Q: What melting point has been measured for K3Ga3Ge7S20 (monoclinic, congruent)?
A: 787 °C.

Task: give the experimental result for GeO2.
Answer: melting point 1115 °C

Task: give the experimental result for VOCl3.
Answer: melting point -77 °C

Q: What melting point has been measured for LaSc3(BO3)4?
A: 1600 °C.

Task: give the experimental result for TaN (at 0.1 MPa).
Answer: melting point 3360 °C

Q: What melting point has been measured for K2O2?
A: 545 °C.

Q: What melting point has been measured for YBr3?
A: 948 °C.

Q: What melting point has been measured for LiEuH3?
A: 760 °C.

Q: What melting point has been measured for Mg2Si (CaF2 type)?
A: 1077 °C.

Task: give the experimental result for SiI4 (SnI4 type).
Answer: melting point 123 °C

Q: What melting point has been measured for Ni3(VO4)2?
A: 1225 °C.

Task: give the experimental result for Mo3Al (incongruent, approximate).
Answer: melting point 2150 °C

Q: What melting point has been measured for La2O2S (hexagonal)?
A: 1940 °C.

Task: give the experimental result for AgBr.
Answer: melting point 422 °C

Q: What melting point has been measured for Te (rhombohedral)?
A: 449.51 °C.

Task: give the experimental result for Hg(NO3)2(H2O)0.5.
Answer: melting point 145 °C

Task: give the experimental result for PbSnBi6S11 (orthorhombic, congruent).
Answer: melting point 607 °C

Q: What melting point has been measured for Pt3Sc (L12)?
A: 1850 °C.

Task: give the experimental result for Pt (hard platinum).
Answer: melting point 1755 °C

Task: give the experimental result for SiBr4.
Answer: melting point 5.4 °C

Q: What melting point has been measured for MnFe2O4 (Fd-3m, spinel)?
A: 1570 °C.

Task: give the experimental result for FeI2.
Answer: melting point 592 °C

Task: give the experimental result for RuSi.
Answer: melting point 1730 °C

Q: What melting point has been measured for CS2?
A: -112 °C.

Task: give the experimental result for Li3AlF6.
Answer: melting point 790 °C

Task: give the experimental result for SiO2 (beta-silica).
Answer: melting point 1723 °C

Q: What melting point has been measured for Cd(NO3)2(H2O)4 (congruent)?
A: 59.5 °C.

Q: What melting point has been measured for Rb2MoO4?
A: 938 °C.

Task: give the experimental result for Y3Al5O12 (garnet, cubic).
Answer: melting point 1970 °C

Task: give the experimental result for NH4IBr2.
Answer: melting point 198 °C

Q: What melting point has been measured for BrF5 (solid)?
A: -60.5 °C.

Task: give the experimental result for TiC.
Answer: melting point 3107 °C